Measured properties

formula & method & density [g/cm³] \\
\hline
Cu(NO3)2(H2O)2.5 (C2/c, X-ray density) & experiment & 2.4 \\
TiC (cubic, theoretical (fully dense)) & experiment & 4.9 \\
In (I4/mmm, tetragonal) & experiment & 7.3 \\
KMnEu3F12 (tetragonal) & experiment & 6.7 \\
Sr(NO3)2 (293 K) & experiment & 3 \\
MoCl2O2 (monoclinic, 290 K) & experiment & 3.3 \\
Na0.5K0.5NbO3 (ceramic) & experiment & 4.5 \\
Cd (specific gravity of solid metal) & experiment & 8.7 \\
ZnSO4(H2O)7 (goslarite, 298 K) & experiment & 2 \\
Ni3S4 (polydymite) & experiment & 4.7 \\
NaCl(H2O)2 (hydrohalite, 273 K) & experiment & 1.6 \\
BeI2 & experiment & 4.3 \\
Na2CO3 (C2/m, natrite) & experiment & 2.5 \\
Pb (commercial purity, from specific gravity) & experiment & 11 \\
As (yellow, 293.2 K) & experiment & 2 \\
GeSnSb2Te5 (trigonal) & experiment & 6.5 \\
SbAs (R-3m, stibarsen) & experiment & 6.5 \\
KMg3AlSi3O10(OH)2 (phlogopite) & experiment & 2.8 \\
MgCO3 (R-3c, magnesite) & experiment & 3.1 \\
Sr2B11O16(OH)5(H2O) (veatchite) & experiment & 2.6 \\
MgCrO4(H2O)5 (triclinic, from specific gravity) & experiment & 2 \\
CdDy2S4 (Fd-3m, spinel, directly measured) & experiment & 5.2 \\
PbBr2 (given as specific gravity) & experiment & 6.7 \\
CuAsS (Pna21, lautite) & experiment & 4.9 \\